## LiNbO3 (trigonal (3m))
Experimental results
piezoelectric coefficient d15: 68 pC/N